Researchers measured GdMo6Se8 (Chevrel phase) and found that its magnetic order is antiferromagnetic.

When Mn2.4Sn0.6O4 (I41/amd, hausmannite type) is measured, the magnetic order is ferrimagnetic.

When Cu2MnAl is measured, the magnetic order is ferromagnetic.

Researchers measured Nd0.5Sr0.5MnO3 (CE-type, charge-ordered insulating phase) and found that its magnetic order is antiferromagnetic.

When LaCoAsO (weak itinerant) is measured, the magnetic order is ferromagnetic.

Researchers measured Pt3Co (Fm-3m, fcc, atomically disordered) and found that its magnetic order is ferromagnetic.

When La0.65Ca0.35MnO3 (perovskite) is measured, the magnetic order is ferromagnetic.

When TbSr2Cu2.69Mo0.31O7 (Tb sublattice) is measured, the magnetic order is antiferromagnetic.